Values from experiment

Researchers measured Ca8Al4(OH)24(CO3)Cl2(H2O)9.6 (hydrocalumite) and found that its unit cell is a = 10.02 Å, b = 11.501 Å, c = 16.286 Å.
When Na2Mg2Al6Si30O72(H2O)18 (ferrierite) is measured, the unit cell is a = 19.16 Å, c = 7.49 Å.
When MgFe2O4 (Fd-3m, ceramic, spinel, 295 K) is measured, the unit cell is a = 8.378 Å.
When Pb8O2Zn(OH)6(SO4)4(H2O)6 (sulfatoredmondite, monoclinic) is measured, the unit cell is a = 17.294 Å, b = 7.367 Å, c = 12.727 Å.
When Cr23C6 (face-centred cubic) is measured, the unit cell is a = 10.638 Å.
Researchers measured Rb2MnF5 (tetragonal) and found that its unit cell is a = 6.1 Å, c = 4.14 Å.
Researchers measured Pd0.45Al0.55 (Pm-3m, CsCl type (B2), high-temperature form, quenched from 700 C) and found that its unit cell is a = 3.04 Å.
When Co0.656Ga0.344 (Pm-3m, CsCl type) is measured, the unit cell is a = 2.875 Å.
Researchers measured NaF (Fm-3m, halite structure) and found that its unit cell is a = 4.628 Å.
When ClF5 (S II orthorhombic) is measured, the unit cell is a = 6.17 Å, b = 7.22 Å, c = 7.66 Å.
When (NH4)3CeF7(H2O) is measured, the unit cell is a = 11.064 Å, b = 12.104 Å, c = 7.134 Å.
When Os2Pr (Fd-3m, C15 Cu2Mg type) is measured, the unit cell is a = 7.663 Å.
When Ti2GaN (hexagonal) is measured, the unit cell is c = 13.33 Å.
Researchers measured BaSe (cubic) and found that its unit cell is a = 6.633 Å.
When Sr2Fe0.9V0.1MoO6 (I4/m, powder, tetragonal double perovskite, 4 K) is measured, the unit cell is a = 5.554 Å, c = 7.899 Å.
When BaCa4Si16O36(OH)2(H2O)10 (macdonaldite) is measured, the unit cell is a = 14.081 Å, b = 13.109 Å, c = 23.56 Å.